Measured properties

According to lab measurements, TlH2PO4 (monoclinic) has a density of 4.726 g/cm³.
According to lab measurements, CaGe2O5 has a density of 4.86 g/cm³.
In the laboratory, Mg3N2 shows a density of 2.704 g/cm³.
According to lab measurements, Fe2SiO4 (fayalite, 298 K) has a density of 4.392 g/cm³.
In the laboratory, CaB2Si2O8 (danburite) shows a density of 2.992 g/cm³.
In the laboratory, CaNb2O6 (fersmite, natural mineral, about 6 wt% rare-earth oxides and 2 wt% TiO2) shows a density of 4.79 g/cm³.
According to lab measurements, K(UO2)(AsO4)(H2O)3 (abernathyite, calculated from X-ray cell) has a density of 3.572 g/cm³.
According to lab measurements, Mg3Si4O10(OH)2 (talc, calculated from X-ray cell) has a density of 2.777 g/cm³.